Measured properties

[measured] Y6Fe4.6Mn18.4: magnetic order = ferrimagnetic
[measured] Nd0.5Sr0.5MnO3 (CE-type, charge and orbital ordered, ferromagnetic at higher temperature): magnetic order = antiferromagnetic
[measured] Dy2O2SO4 (orthorhombic): magnetic order = antiferromagnetic
[measured] LaCo4B (P6/mmm, CeCo4B type): magnetic order = ferromagnetic
[measured] PdMnSb: magnetic order = ferromagnetic
[measured] Mn2Ga5: magnetic order = ferromagnetic
[measured] NiBr2 (R-3m, trigonal): magnetic order = antiferromagnetic
[measured] MoCl5: magnetic order = ferromagnetic
[measured] YbBa2Cu3O7 (rare-earth sublattice): magnetic order = antiferromagnetic
[measured] TmMn2 (P63/mmc, hexagonal Laves C14): magnetic order = ferromagnetic
[measured] CoSO4 (Cmcm, α, 4-sublattice): magnetic order = antiferromagnetic
[measured] Ho2O2S (hexagonal): magnetic order = antiferromagnetic
[measured] FeO (at low temperatures): magnetic order = antiferromagnetic
[measured] GdP (Fm-3m, rocksalt): magnetic order = antiferromagnetic
[measured] Li3Mg2RuO6 (Fddd, ordered NaCl type, Fddd): magnetic order = antiferromagnetic
[measured] YBa2Cu3O6.15 (Cu spins, non-superconducting): magnetic order = antiferromagnetic
[measured] Cr7S8 (ordered NiAs type): magnetic order = antiferromagnetic
[measured] FeCO3 (4.2 K): magnetic order = antiferromagnetic
[measured] Li3Ni2SbO6 (zigzag, quasi-two-dimensional, easy-axis): magnetic order = antiferromagnetic
[measured] Eu3Fe5O12 (amorphous): magnetic order = ferrimagnetic
[measured] LaFeO3 (perovskite, collinear, all nearest neighbours antiparallel): magnetic order = antiferromagnetic
[measured] Mn2Ge0.05Sb0.95 (P4/nmm, Cu2Sb type, below exchange inversion, ferrimagnetic above): magnetic order = antiferromagnetic
[measured] Cr0.98Rh0.02 (single-phase alloy): magnetic order = antiferromagnetic
[measured] LiMnAs (P4/nmm, powder): magnetic order = antiferromagnetic